Experimental results

Researchers measured Ag3Sb and found that its resistivity is 108 μΩ cm. When Tm (298 K) is measured, the resistivity is 76.9 μΩ cm. When Cu (polycrystal, annealed, 298 K) is measured, the resistivity is 1.697 μΩ cm. When Cr0.98Pd0.02 (electrical conductivity, 873 K) is measured, the resistivity is 52.77 μΩ cm. When Fe0.942Si0.058 (polycrystal, grain-oriented sheet, 3 wt% Si) is measured, the resistivity is 47 μΩ cm. When La2Mo2O7 (conductivity, along c, 300 K) is measured, the resistivity is 4000 μΩ cm. When Zn (residual resistivity subtracted, 80 K) is measured, the resistivity is 1.16 μΩ cm. Researchers measured Zr (commercially pure, grade 702) and found that its resistivity is 44 μΩ cm. When La1.88Sr0.12CuO4 (in the basal plane, 300 K) is measured, the resistivity is 900 μΩ cm. Researchers measured Pu (C2/m, β, body-centered monoclinic, high-temperature phase) and found that its resistivity is 110.5 μΩ cm. Researchers measured Zn (commercial rolled) and found that its resistivity is 6.16 μΩ cm. When Sb (293 K) is measured, the resistivity is 39.2 μΩ cm. When UCu5 (300 K) is measured, the resistivity is 286 μΩ cm. Researchers measured VSi2 (hexagonal) and found that its resistivity is 66.5 μΩ cm. When Cu (around room temperature) is measured, the resistivity is 1.673 μΩ cm. Researchers measured TaGe1.5Si0.5 (298 K) and found that its resistivity is 46 μΩ cm. Researchers measured Ag (fcc, 293 K) and found that its resistivity is 1.6 μΩ cm. When Cu0.9Ni0.1 (strained or annealed, 295 K) is measured, the resistivity is 14.7 μΩ cm. Researchers measured In (273 K) and found that its resistivity is 7.8 μΩ cm. Researchers measured Ni and found that its resistivity is 6.8966 μΩ cm. When V (673 K) is measured, the resistivity is 44 μΩ cm. Researchers measured Pt0.949Ir0.051 (nominal composition, converted from wt%) and found that its resistivity is 19 μΩ cm. Researchers measured Na (printed as conductivity, 293 K) and found that its resistivity is 4.72 μΩ cm. Researchers measured Fe (273 K) and found that its resistivity is 8.68 μΩ cm.